Experiment gives SiC (P63mc, (0001) face, 6H, n-type, Si-face, as-deposited sputtered contact, with TaSi2) a Schottky barrier for electrons of 1.2 eV.
Experiment gives Si (n-type Si, approximate, silicide formed by heat treatment of Pt, with PtSi) a Schottky barrier for electrons of 0.85 eV.
Experiment gives GaAs (n-type, polycrystalline silicide contact, with MoSi0.7) a Schottky barrier for electrons of 0.7 eV.
Experiments find that GaAs (n-type, without image-force lowering, with Au) has a Schottky barrier for electrons of 0.83 eV.
Experiments find that In0.1Ga0.9N (film, 6e+17 carriers per cm³, n-type, Ir/Au bilayer contact, as-deposited, with Ir) has a Schottky barrier for electrons of 0.73 eV.
Experiment gives Ge (n-type; average where reported values spread, with Co, 300 K) a Schottky barrier for electrons of 0.5 eV.
Experiment gives Si (with NiSi2) a Schottky barrier for electrons of 0.7 eV.
Experiments find that GaAs (n-type, Ti/Pt/Au contact, control diode without delta-doped spikes, with Ti) has a Schottky barrier for electrons of 0.73 eV.
Experiments find that GaAs (n-type, with Bi) has a Schottky barrier for electrons of 0.77 eV.
Experiments find that Si (with Cu, 300 K) has a Schottky barrier for electrons of 0.69 eV.
Experiment gives SiC (P63mc, 4H, Si-face, bilayer graphene contact, electron-beam irradiation, with C) a Schottky barrier for electrons of 0.58 eV.
Experiments find that GaN (film, 3e+16 carriers per cm³, n-type, homoepitaxial MOCVD, Au overlayer on Pt, with Pt) has a Schottky barrier for electrons of 1.4 eV.
Experiments find that SiC (F-43m, (100) face, 3C, grown on 3C-SiC, with Ni) has a Schottky barrier for electrons of 0.56 eV.
Experiment gives GaAs ((100) face, n-type, about 100 A Te interlayer, with Au) a Schottky barrier for electrons of 0.79 eV.
Experiments find that GaP (n-type; average where reported values spread, with Ag, 300 K) has a Schottky barrier for electrons of 1.2 eV.
Experiments find that GaAs ((100) face, n-type, clean surface, with Al) has a Schottky barrier for electrons of 0.78 eV.
Experiments find that Si (n-type Si, with CrSi2) has a Schottky barrier for electrons of 0.57 eV.
Experiments find that Si (amorphous, film, hydrogenated amorphous silicon (a-Si:H), with Pd) has a Schottky barrier for electrons of 0.98 eV.
Experiment gives GaAs ((100) face, n-type, S at interface, with Ag) a Schottky barrier for electrons of 0.96 eV.
Experiments find that CdS (n-type, with Pb, 300 K) has a Schottky barrier for electrons of 0.59 eV.
Experiments find that Al0.48In0.52As (n-type) has a Schottky barrier for electrons of 0.8 eV.
Experiment gives Si (n-type, highest reported value, with MnSi) a Schottky barrier for electrons of 0.76 eV.
Experiment gives Si (chemically prepared surface, with Mo, 300 K) a Schottky barrier for electrons of 0.56 eV.
Experiment gives Si (n-type, with Ni) a Schottky barrier for electrons of 0.74 eV.
Experiments find that ZrO2 (film, in ZrO2/SrO/ZrO2 capacitor stack, approximate, with TiN) has a Schottky barrier for electrons of 2 eV.
Experiment gives GaAs (n-type, with Ag) a Schottky barrier for electrons of 1 eV.
Experiment gives Ga2O3 (C2/m, 1.1e+17 carriers per cm³, β, n-type, ideality factor 1.01, with Ni) a Schottky barrier for electrons of 1.2 eV.
Experiments find that Si (n-type, 1.1 ohm cm, no guard ring, with Au) has a Schottky barrier for electrons of 0.69 eV.
Experiments find that SiO2 (amorphous, film, SiO2 electron affinity taken as 0.9 eV, with Ni) has a Schottky barrier for electrons of 3.6 eV.
Experiment gives GaN (n-type, chemically cleaned, air-exposed, with Ni) a Schottky barrier for electrons of 1.4 eV.
Experiments find that GaAs ((001) face, as-deposited contact, with Ni) has a Schottky barrier for electrons of 0.76 eV.
Experiment gives GaAs ((110) face, n-type, metal deposited in situ on UHV-cleaved surface, with Au) a Schottky barrier for electrons of 0.92 eV.